Laboratory data

According to lab measurements, Pb(Mg0.24Nb0.48Ti0.28)O3 (perovskite, [001]-poled, polydomain, 4mm macroscopic symmetry, 298 K) has a piezoelectric coefficient d32 of -569 pC/N.